Laboratory data

- WO3 (298 K): standard entropy (experimental) 18.3 cal/(mol K)
- Ru (P63/mmc, hcp, 298 K): standard entropy (experimental) 6.82 cal/(mol K)
- MnWO4 (298 K): standard entropy (experimental) 33.6 cal/(mol K)
- CaSO4 (β, soluble, 298 K): standard entropy (experimental) 25.9 cal/(mol K)